Reported measurements

PbO2 (plattnerite) by measurement -> density 9.4 g/cm³